Measured properties

## Cu0.795Zn0.205 (α, partial (intrinsic) coefficient from interdiffusion with markers, for Cu, 1128 K)
Lab-measured results
diffusion coefficient: 2e-09 cm²/s

## Ti0.8673Zr0.1327 (bcc, impurity diffusion, for Mo, 1473 K)
Lab-measured results
diffusion coefficient: 1.26e-08 cm²/s

## AgMg (50.08 at.% Mg, for Mg, 973.2 K)
Lab-measured results
diffusion coefficient: 4.5e-10 cm²/s

## Sn (for Sn, in the basal plane, 443 K)
Lab-measured results
diffusion coefficient: 4.43e-12 cm²/s

## Al (interdiffusion, 5.5-11.0 at.% Mg initially, for Mg, 850 K)
Lab-measured results
diffusion coefficient: 4.4e-09 cm²/s

## Co0.74Fe2.26O4 (spinel, self-diffusion, for Fe, 1403 K)
Lab-measured results
diffusion coefficient: 2e-09 cm²/s

## UO2 (effective, from in-pile release analysis, for Xe, 1042 K)
Lab-measured results
diffusion coefficient: 4.7e-16 cm²/s

## AgBr (0.6-1 mol% Cd, for Cd, 672 K)
Lab-measured results
diffusion coefficient: 2.4e-07 cm²/s